Experimental results

compound	elastic constant C11 (measured) [GPa]
NiS (antiferromagnetic semimetal phase, below the first-order transition)	240